Measured properties

Q: What static permittivity has been measured for KH2PO4 (at 0.98 GHz, along c, 298 K)?
A: 20.

Task: give the experimental result for LiTaO3 (R3c, along c).
Answer: static permittivity 44

Q: What static permittivity has been measured for Sr3NiTa2O9 (ceramic, at 7 GHz)?
A: 23.

Q: What static permittivity has been measured for ZnCO3 (smithsonite)?
A: 9.5.

Q: What static permittivity has been measured for KH2PO4 (constant strain, in the basal plane)?
A: 42.

Task: give the experimental result for BaZrO3 (perovskite, at microwave frequency).
Answer: static permittivity 35

Task: give the experimental result for Al2O3 (R-3c, ceramic, α (corundum), at 1 kHz, 99.5% alumina, 3.87 g/cm3, 298 K).
Answer: static permittivity 9.8

Q: What static permittivity has been measured for CaCO3 (aragonite, along a)?
A: 9.14.

Q: What static permittivity has been measured for NH4H2PO4 (along a, 298 K)?
A: 56.

Task: give the experimental result for Al2O3 (R-3c, sapphire (α), at 1 MHz).
Answer: static permittivity 10

Q: What static permittivity has been measured for BN (hexagonal, pyrolytic, at 1 MHz, along c)?
A: 2.5.

Q: What static permittivity has been measured for AgGaSe2 (I-42d, in the basal plane, 300 K)?
A: 9.05.

Task: give the experimental result for Pb0.8Sr0.2(Zr0.53Ti0.47)O3 (ceramic, eps33 at constant stress, poled ceramic, 298 K).
Answer: static permittivity 1257

Task: give the experimental result for BaTiO3 (unclamped, 100 kHz, in the basal plane, 298 K).
Answer: static permittivity 3600

Q: What static permittivity has been measured for Ca2Zn4Ti15O36 (ceramic, at 10 GHz)?
A: 47.

Q: What static permittivity has been measured for KBr (300 K)?
A: 4.88.

Q: What static permittivity has been measured for H2O (polycrystal, ice, low-frequency limit, from Curie-Weiss fit, 233 K)?
A: 102.

Task: give the experimental result for C (Fd-3m, diamond, type II diamond).
Answer: static permittivity 5.5

Task: give the experimental result for RbCl (at 1 kHz, 293 K).
Answer: static permittivity 4.9

Q: What static permittivity has been measured for Ba3MgNb2O9 (at 10 GHz)?
A: 32.

Q: What static permittivity has been measured for NdGaO3 (orthorhombic, approximate)?
A: 25.

Q: What static permittivity has been measured for TbFeO3 (orthoferrite, at 537 GHz, along b, 300 K)?
A: 24.

Task: give the experimental result for Na2Mo2O7 (ceramic, at microwave frequency).
Answer: static permittivity 12.9

Q: What static permittivity has been measured for Si (at 0.1-1 MHz)?
A: 11.8.

Task: give the experimental result for NH4H2AsO4 (unclamped, along a).
Answer: static permittivity 75

Q: What static permittivity has been measured for CoO (100 Hz to 10 GHz, 298 K)?
A: 12.9.

Task: give the experimental result for Sr2Nb2O7 (ceramic, at 1 kHz, approximate, 92-96% dense, some samples with ZnO additions, 293 K).
Answer: static permittivity 57

Task: give the experimental result for SiO2 (α-quartz, at about 10 MHz, constant stress, along c, 293 K).
Answer: static permittivity 4.64

Task: give the experimental result for Li2SO4(H2O) (eps22, constant stress, along b).
Answer: static permittivity 10.3

Q: What static permittivity has been measured for AlN (wurtzite, along c)?
A: 9.32.

Q: What static permittivity has been measured for CdS (P63mc, wurtzite, along c)?
A: 9.12.

Task: give the experimental result for Ba4(La0.18Sm0.7Bi0.12)9.333Ti18O54 (ceramic, at 4.59 GHz).
Answer: static permittivity 105.1